Measured properties

When Be (298 K) is measured, the thermal conductivity is 201 W/(m K).